Experimental results

Measurements on Cu2S (near 400 C, for Cu) yield an activation energy of ionic conduction of 0.15 eV. By experiment, one obtains for NaCl (low-temperature region, specimen-dependent, second specimen, for Na) an activation energy of ionic conduction of 1.172 eV. Measurements on LaF3 (approximate value, for F) yield an activation energy of ionic conduction of 0.45 eV. By experiment, one obtains for Ag3SBr (for Ag) an activation energy of ionic conduction of 0.28 eV. By experiment, one obtains for Sr8La0.5Nd1.5(PO4)4(SiO4)2F2 (ceramic, apatite, from Arrhenius plot of sigma*T, sintered 72-83% dense, for F) an activation energy of ionic conduction of 1.03 eV. Measurements on Zr0.88Y0.24O2.12 (ceramic, 12 mol% Y2O3, intermediate conduction mode between 820 and 1170 C, for O, 1093 to 1443 K) yield an activation energy of ionic conduction of 0.77 eV. Measurements on CuI (α, for Cu) yield an activation energy of ionic conduction of 0.2 eV. Measurements on La0.97Ca0.03F2.97 (ceramic, LaF3 type solid solution, for F, 670 to 766 K) yield an activation energy of ionic conduction of 0.29 eV. Measurements on KI (low-temperature range, from ln(sigma) vs 1/T, 493 to 673 K) yield an activation energy of ionic conduction of 0.8531 eV. Measurements on NaCl (high-temperature term of two-term fit) yield an activation energy of ionic conduction of 2.07 eV. Measurements on (ZrO2)0.854(Nd2O3)0.146 (total conductivity in air, for O, 973 to 1673 K) yield an activation energy of ionic conduction of 1.08 eV. Measurements on Zr0.85Ca0.15O1.85 (from fit of conductivity (not conductivity times T) to Arrhenius law, for O) yield an activation energy of ionic conduction of 1.26 eV.